Experimental results

K2GaP2 (monoclinic) by measurement -> monoclinic angle β 109.4 °
Na5B2P3O13 by measurement -> monoclinic angle β 115.17 °
(NH4)4PaF8 (monoclinic) by measurement -> monoclinic angle β 117.16 °
AuPb5SbTe2S12 (museumite, monoclinic) by measurement -> monoclinic angle β 92.71 °
Ba(UO2)(SeO3)2 (P21/c setting) by measurement -> monoclinic angle β 100.38 °
La4Si2O7N2 by measurement -> monoclinic angle β 110.1 °
S2NAsF6 (monoclinic, 293 K) by measurement -> monoclinic angle β 91.15 °
Cs3BP2 by measurement -> monoclinic angle β 109.77 °
KHoP4O12 (β) by measurement -> monoclinic angle β 113.2 °
PbUO2(TeO3)2 (moctezumite) by measurement -> monoclinic angle β 93.6 °
Be2FeY2(SiO4)2O2 (gadolinite) by measurement -> monoclinic angle β 90.55 °
CuF2 (monoclinic) by measurement -> monoclinic angle β 83.3 °
Na4Li5(BO3)3 by measurement -> monoclinic angle β 107.29 °
RuP4 (r (CdP4 type), 298 K) by measurement -> monoclinic angle β 80.53 °
Rb0.2MnO2 (psilomelane type) by measurement -> monoclinic angle β 92.4 °
CsSr(N3)3 by measurement -> monoclinic angle β 120.15 °
FeWO4 (ferberite) by measurement -> monoclinic angle β 90 °
Mg2B2O5 (L, monoclinic) by measurement -> monoclinic angle β 104.2 °
NaNbO3 (monoclinic, pseudocubic subcell, 2a.2b.2c superstructure) by measurement -> monoclinic angle β 90.72 °
Th2K(PO4)3 by measurement -> monoclinic angle β 101.57 °
Na2Cu(SO4)2(H2O)2 (kroehnkite) by measurement -> monoclinic angle β 108.5 °
CdY4S7 (monoclinic) by measurement -> monoclinic angle β 106 °
Se3.3S4.7 (γ-sulphur type) by measurement -> monoclinic angle β 124.1 °
Ni2(OH)3Br (botallackite type) by measurement -> monoclinic angle β 90.78 °